GaSb (crystalline, for Ga-Sb) | measured | bond length 2.638 Å
Mg(PO2Cl2)2(POCl3)2 (P-1, P(3)-O(3), PO2Cl2 group, for P-O) | measured | bond length 1.434 Å